- EuO (Fm-3m, B1 (NaCl)): Curie temperature (measured) 69 K
- Sc75.9In24.1: Curie temperature (measured) 5.5 K